Measurements on BaFe12O19 (uniaxial Ku1, 4.2 K) yield a magnetic anisotropy constant of 0.44 MJ/m³.

By experiment, one obtains for Mg0.5Mn0.51Zn0.42Fe1.57O4 (88 K) a magnetic anisotropy constant of -0.009 MJ/m³.

By experiment, one obtains for Fe0.65Co0.35 (cubic, 298 K) a magnetic anisotropy constant of 0.018 MJ/m³.

By experiment, one obtains for Co3Pt (chemically ordered) a magnetic anisotropy constant of 2 MJ/m³.

Measurements on Co (P63/mmc, hcp, magnitude of K1, hard axis perpendicular to c) yield a magnetic anisotropy constant of 0.45 MJ/m³.

Measurements on Fe0.903Si0.097 (K1; 5.1 wt% Si, 195 K) yield a magnetic anisotropy constant of 0.033 MJ/m³.

Measurements on Gd (uniaxial Ku1, 298 K) yield a magnetic anisotropy constant of 0.013 MJ/m³.

Measurements on (MnO)7(MgO)50(Fe2O3)43 (300 K) yield a magnetic anisotropy constant of -0.00075 MJ/m³.

By experiment, one obtains for BaZnTiFe10O19 (hexagonal, K1, 298 K) a magnetic anisotropy constant of 0.14 MJ/m³.

By experiment, one obtains for Fe0.1Co0.4Ni0.5 (K1, 293 K) a magnetic anisotropy constant of -0.0072 MJ/m³.

By experiment, one obtains for Fe (K1, 298 K) a magnetic anisotropy constant of 0.045 MJ/m³.

Measurements on Fe (0 K) yield a magnetic anisotropy constant of 0.057 MJ/m³.

Measurements on DyMn2Ge2 (K1) yield a magnetic anisotropy constant of 13 MJ/m³.

Measurements on Co (hexagonal, uniaxial constant Ku, 298 K) yield a magnetic anisotropy constant of 0.41 MJ/m³.

By experiment, one obtains for Fe (bcc, K1, 4.2 K) a magnetic anisotropy constant of 0.055 MJ/m³.

By experiment, one obtains for Fe0.933Si0.067 (3.5 wt% Si, 298 K) a magnetic anisotropy constant of 0.034 MJ/m³.

Measurements on MnAl (P4/mmm, film, L1_0, uniaxial anisotropy Ku) yield a magnetic anisotropy constant of 1 MJ/m³.

Measurements on BaCo2Fe16O27 (W-type) yield a magnetic anisotropy constant of -0.35 MJ/m³.

Measurements on Y3Al0.8Fe4.2O12 (garnet, K1, in 2.8 T field, 77 K) yield a magnetic anisotropy constant of -0.0017 MJ/m³.

By experiment, one obtains for BaNi2Fe16O27 (W-type, K1, 293 K) a magnetic anisotropy constant of 0.21 MJ/m³.

Measurements on Sm2Fe17N3 (slightly nitrogen-deficient, N3-delta, 373 K) yield a magnetic anisotropy constant of 6.6 MJ/m³.

Measurements on Co (hexagonal, K1, 298 K) yield a magnetic anisotropy constant of 0.53 MJ/m³.

By experiment, one obtains for Co (P63/mmc, film, hcp, 298 K) a magnetic anisotropy constant of 0.44 MJ/m³.

By experiment, one obtains for MnZn (β1, CsCl type, preliminary value, 83 K) a magnetic anisotropy constant of 0.005 MJ/m³.